compound	reflectance (experimental) [%]
Ti2NC (at 589 nm, cochranite)	31.5
Cu3VS4 (P-43m, at 580 nm, sulvanite)	31
TlI (at 23000 nm, residual-ray band)	17.4
Au (at 470 nm)	36.4
Mn (at 641 nm, vacuum-distilled Mn)	63.8
Sb (at 2000 nm)	68
Ag8SbTe2S3 (at 400 nm, benleonardite, R2, polished section, As-bearing natural sample)	36.8
NiTe2 (melonite, in air, lower value of bireflectance)	57